Reported measurements

compound	static permittivity (measured)
Al2O3 (ceramic, alumina, 298 K)	9.6
Ta2O5 (film, e-beam evaporated, lowest annealing temperature)	17
LiNbO3 (trigonal, unclamped (constant stress), along c)	30
KMg3AlSi3O10(OH)2 (phlogopite, at 22 GHz, natural mineral)	8.27
ZnO (compressional-mode transducer orientation)	8.84
SiO2 (amorphous, fused silica, 100 Hz to 10 GHz, 300 K)	3.78
Al2O3 (ceramic, at 60 Hz)	9.6
BaTiO3 (clamped, in the basal plane)	1970